Experiment gives HfZn2 (Fd-3m, polycrystal, cubic Laves phase, MgCu2 type, at 0 K, zero field, calorimetric) a Debye temperature of 289 K.